Laboratory data

composition	bond length (measured) [Å]
Mg(NH2BH3)2(NH3) (P21/c, monoclinic, shorter of two Mg-N bonds to amidoborane, for Mg-N)	2.104
Gd12Br17C6 (average over two independent C2 units, for C-C)	1.41
Na6MnCl8 (Fm-3m, powder, Mg6MnO8 type, for Mn-Cl, 300 K)	2.568
GeO2 (P42/mnm, rutile, for Ge-O)	1.89
Y2O3 (Ia-3, cubic C-type (bixbyite), C2 site, shortest of three pairs, for Y-O)	2.243
(NH4)2SbBr6 (Sb(V) site, [SbBr6]- octahedron, for Sb-Br)	2.56
Na2Se2 (within the diselenide ion, for Se-Se)	2.38
Ca3(PO4)2 (α, grand mean over phosphate tetrahedra, for P-O)	1.538